Experimental results

Experiment gives MgO a density of 3.584 g/cm³. Experiments find that NaAlSi3O8 (P-1, albite, natural, Ab 97.0 mol%) has a density of 2.626 g/cm³. Experiments find that Al3Ti (I4/mmm, D0_22) has a density of 3.45 g/cm³. Experiments find that SiC (ceramic, commercial dense grade, nil apparent porosity) has a density of 3.21 g/cm³. Experiment gives GeO2 (amorphous) a density of 3.62 g/cm³. Experiments find that RuO4 (monoclinic, 298 K) has a density of 3.29 g/cm³. Experiments find that As (R-3m, arsenic type) has a density of 5.704 g/cm³. Experiments find that Y3Al5O12 (Ia-3d, garnet) has a density of 4.55 g/cm³. Experiments find that LaBr3 (Ce-doped scintillator) has a density of 5.07 g/cm³. Experiments find that SiO2 (β-tridymite) has a density of 2.22 g/cm³. Experiment gives CuAl6(PO4)4(OH)8(H2O)4 (turquoise, triclinic) a density of 2.927 g/cm³. Experiment gives Sn3O(OH)2Cl2 (abhurite, measured specific gravity) a density of 4.29 g/cm³. Experiment gives Pb5Sb6S14 (triclinic, calculated from X-ray cell) a density of 5.86 g/cm³. Experiments find that Mn3Al2(SiO4)3 (spessartine) has a density of 4 g/cm³. Experiment gives Mg2V2O7 (triclinic, calculated crystallographic density) a density of 3.26 g/cm³. Experiments find that Pd2As (P2/m, palladoarsenide, calculated from X-ray cell) has a density of 10.42 g/cm³. Experiment gives Mn a density of 7.37 g/cm³. Experiments find that FeSi2 (β) has a density of 4.94 g/cm³. Experiments find that TlGaSe2 has a density of 6.4 g/cm³. Experiments find that Fe2P (hexagonal) has a density of 6.85 g/cm³. Experiment gives HgO (rhombic, red form, 293 K) a density of 11.08 g/cm³. Experiment gives Mg2SiO4 (olivine) a density of 3.3 g/cm³. Experiments find that Zn2Pb4(SiO4)(Si2O7)(SO4) (P21, queitite) has a density of 6.07 g/cm³. Experiment gives SiO2 (amorphous, fused quartz, 296 K) a density of 2.2 g/cm³. Experiments find that RbB2P2O8(OH) (monoclinic, calculated from X-ray cell) has a density of 2.887 g/cm³. Experiments find that As2O3 (cubic) has a density of 3.865 g/cm³. Experiment gives TiO2 (P42/mnm, rutile, from X-ray cell) a density of 4.25 g/cm³. Experiments find that SbTaO4 (stibiotantalite) has a density of 7.46 g/cm³. Experiments find that BAs has a density of 5.22 g/cm³. Experiments find that Sc4Mn4Si7 (I4/mmm, Zr4Co4Ge7 type, X-ray density) has a density of 4.44 g/cm³. Experiment gives BaCa(CO3)2 (P321, paralstonite, X-ray density) a density of 3.62 g/cm³. Experiments find that Mo0.8B3 (hexagonal, theoretical density from lattice) has a density of 4.87 g/cm³.